Ca3Cr2Si3O12 (at 589 nm, uvarovite, synthetic end member) by measurement -> refractive index 1.865
BaFe2Si2O7 (at 589 nm, andremeyerite, middle principal value) by measurement -> refractive index 1.74
NaF (at 1064 nm) by measurement -> refractive index 1.321
Al2SiO5 (Pnnm, at 589 nm, andalusite, least principal value) by measurement -> refractive index 1.632
LiGaO2 (at 1064 nm, middle principal value) by measurement -> refractive index 1.7399
Cs2Fe(SO4)2(H2O)6 (at 656 nm, middle principal value) by measurement -> refractive index 1.5011
CuCl2(H2O)2 (at 589 nm, orthorhombic, single value) by measurement -> refractive index 1.684
PbMoO4 (I41/a, at 1500 nm, in the basal plane) by measurement -> refractive index 2.2808
NH4H2PO4 (at 1500 nm, in air, along c) by measurement -> refractive index 1.461
Mn3B2O6 (Pnnm, at 589 nm, jimboite, least principal value) by measurement -> refractive index 1.792
Zn (at 630 nm, bulk metal) by measurement -> refractive index 2.36
Na2B4O7(H2O)5 (at 589 nm, along c) by measurement -> refractive index 1.474
CaCO3 (at 589 nm, calcite, along c) by measurement -> refractive index 1.483
Al (at 124 nm) by measurement -> refractive index 0.044
(NH4)2Ca5(SO4)6(H2O)1 (at 589 nm, least principal value) by measurement -> refractive index 1.567
MnS2 (at 589 nm, hauerite) by measurement -> refractive index 2.69